Yb2BaCu0.25Ni0.75O5 (ceramic, microwave frequency) by measurement -> static permittivity 12.6
MgO (10^2 to 10^8 Hz, 298 K) by measurement -> static permittivity 9.65
BaTiO3 (ceramic, undoped, approximate, 298 K) by measurement -> static permittivity 1500
((Na0.5K0.5)(Nb0.93Sb0.07)O3)0.96(BaZrO3)0.02((Bi0.5Ag0.5)ZrO3)0.02 (ceramic, 001-textured, F001 98%, approximate) by measurement -> static permittivity 3300
CaCO3 (aragonite, radio frequencies, natural mineral, along c) by measurement -> static permittivity 7.55
RbBr (at 0.86 MHz, relative to benzene standard) by measurement -> static permittivity 4.87
K0.9Na0.1Ba2Nb5O15 (along c, 298 K) by measurement -> static permittivity 65
Ga2O3 (β, approximate) by measurement -> static permittivity 10
Ca5Nb2Ti0.4Hf0.6O12 (ceramic, at microwave frequency) by measurement -> static permittivity 32
Ba0.7Sr0.3TiO3 (film, 40 nm film, MOCVD, Pt electrodes) by measurement -> static permittivity 450
(BiFeO3)0.71(BaTiO3)0.29 (ceramic, with 1.2% MnO2 added) by measurement -> static permittivity 556
CaSO4 (anhydrite, field along vibration direction of middle refractive index, middle principal value) by measurement -> static permittivity 6.35
AlN (P63mc, wurtzite) by measurement -> static permittivity 8.8
GaAs (microwave substrate) by measurement -> static permittivity 13
CdS (hexagonal, in the basal plane, 300 K) by measurement -> static permittivity 8.7
InN (P63mc, wurtzite) by measurement -> static permittivity 10.5
Pb0.505Ca0.495Fe0.5167W0.0333Nb0.45O3 (ceramic, microwave) by measurement -> static permittivity 109.4
YAlO3 (Pnma, orthorhombic, at 1 MHz) by measurement -> static permittivity 16
GaN (300 K) by measurement -> static permittivity 9
Al2O3 (film, evaporated, at 1 kHz, 298 K) by measurement -> static permittivity 9
Ca15SrLi18Sm12Nd12Ti63O187 (ceramic, perovskite, microwave frequency, nominal composition) by measurement -> static permittivity 123
Gd2O3 (film) by measurement -> static permittivity 14
InP (cubic) by measurement -> static permittivity 12.4
PbTiO3 (film, at 1 kHz, 3 mol% Nb doped, (001) oriented, along c) by measurement -> static permittivity 190
MgF2 (P42/mnm, rutile, along c) by measurement -> static permittivity 4.83
ZnO (along 39° rotated Y) by measurement -> static permittivity 8.6
LiNbO3 (clamped, along Y+36° cut normal) by measurement -> static permittivity 38.8
Ba4Nd9.3333Ti16.5Ga2O54 (ceramic, tungsten bronze, microwave frequency) by measurement -> static permittivity 72.8
Pb0.99Ti0.99Mn0.01O2.99 (ceramic, tetragonal perovskite, isotropic value, at 1 MHz, 97.4% dense) by measurement -> static permittivity 155
Ca0.67Nd0.33Ti0.67Al0.33O3 (at microwave frequencies) by measurement -> static permittivity 41.98
Bi12GeO20 (constant stress (unclamped)) by measurement -> static permittivity 40
Ba4NdTiNb3O15 (ceramic, at microwave frequencies) by measurement -> static permittivity 38.1